Measured properties

[measured] FeF2 (two shorter bonds, for Fe-F): bond length = 1.99 Å